Experimental results

TiAl | measured | microindentation hardness 180 kgf/mm²
Nb0.38Ta0.62C (carbide phase in cemented carbide, nominal composition) | measured | microindentation hardness 1660 kgf/mm²